According to lab measurements, CdO (film, 0.3 M% Cr-doped, SILAR-grown) has an optical gap of 2.78 eV.
According to lab measurements, FeSi2 (direct) has an optical gap of 0.89 eV.
According to lab measurements, Fe2O3 (corundum, approximate value) has an optical gap of 2.0 eV.
According to lab measurements, K0.5Bi0.5TiO3 (ceramic, direct, UV-visible) has an optical gap of 3.01 eV.
According to lab measurements, ZnO (film, reactive magnetron sputtered film, spectroscopic ellipsometry) has an optical gap of 3.37 eV.
According to lab measurements, TiO2 (film, crystalline, annealed at 500 C) has an optical gap of 3.6 eV.
According to lab measurements, InSb (maximum slope of absorption edge, intrinsic, optical transmission, 298 K) has an optical gap of 0.18 eV.
According to lab measurements, ZnO (P63mc, film, wurtzite, sol-gel, solution 1, preheated 300 C, annealed 600 C, optical transmittance) has an optical gap of 3.29 eV.
In the laboratory, BaBi4Ti4O15 (orthorhombic Aurivillius, direct, UV-vis absorption) shows an optical gap of 3.2 eV.
According to lab measurements, CuInSe2 (film, copper-poor, deposited at 450 C) has an optical gap of 1.02 eV.
In the laboratory, Bi7O9I3 (powder, microspheres with fewer oxygen vacancies, UV-vis diffuse reflectance) shows an optical gap of 1.84 eV.
In the laboratory, K2Fe4O7 (powder, hexagonal, from absorption edge at about 858 nm, UV-visible diffuse reflectance) shows an optical gap of 1.44 eV.
In the laboratory, BN (amorphous, film, approximate absorption edge) shows an optical gap of 5.0 eV.
In the laboratory, GaP (bulk absorption edge) shows an optical gap of 2.34 eV.
In the laboratory, SnO2 (film, approximate, varies with free electron concentration) shows an optical gap of 3.7 eV.
According to lab measurements, CdS (film, not annealed) has an optical gap of 2.47 eV.
According to lab measurements, ZnO (P63mc, film, wurtzite, direct, doped 1 at.% Al, sputtered at 150 C, optical absorption) has an optical gap of 3.36 eV.
In the laboratory, GaAs (intrinsic absorption edge, 298 K) shows an optical gap of 1.42 eV.
According to lab measurements, Ag2Ga2SiS6 (150 K) has an optical gap of 2.41 eV.
In the laboratory, As2Te3 (amorphous) shows an optical gap of 0.87 eV.
According to lab measurements, NiO (energy at half of first maximum beyond gap, electron energy-loss spectroscopy) has an optical gap of 3.7 eV.
In the laboratory, As2Te3 (amorphous, Tauc extrapolation, optical absorption, 298 K) shows an optical gap of 0.82 eV.
In the laboratory, TiO2 (I41/amd, anatase, labelled indirect, along c) shows an optical gap of 3.46 eV.
In the laboratory, NiO (optical threshold, assignment controversial, electroreflectance) shows an optical gap of 3.5 eV.
According to lab measurements, GaP (amorphous, film, sputtered at 300 K, not annealed, Tauc-type plot) has an optical gap of 1.17 eV.
According to lab measurements, K4Na5Al3B21O47H13 (P21/c, UV-Vis diffuse reflectance, 298 K) has an optical gap of 5.3 eV.
In the laboratory, CdYb2S4 (Fd-3m, spinel, approximate, optical absorption) shows an optical gap of 2.5 eV.
According to lab measurements, Si (amorphous, film, CVD film, post-hydrogenated in hydrogen plasma) has an optical gap of 1.55 eV.
According to lab measurements, Si0.7C0.3 (amorphous, film, hydrogenated) has an optical gap of 2.28 eV.
According to lab measurements, ZnS (film, chemical bath deposited at pH 11.50) has an optical gap of 3.67 eV.
According to lab measurements, ZnFe2O4 (Fd-3m, ceramic, spinel, indirect, partially inverted spinel, diffuse reflectance) has an optical gap of 2.02 eV.
According to lab measurements, In0.73Ga0.27As0.64P0.36 (film, direct, square-root fit to absorption, epitaxial on InP, optical absorption) has an optical gap of 0.94 eV.